Values from experiment

ThO2 (373 K) | experimental | thermal conductivity 10.95 W/(m K)